Experimental results

compound, source, ferroelectric Curie temperature [°C]
"PbTiO3 (tetragonal perovskite, tetragonal to cubic transition, dielectric peak)", lab-measured, 490
SrBi4Ti4O15 (ceramic), lab-measured, 537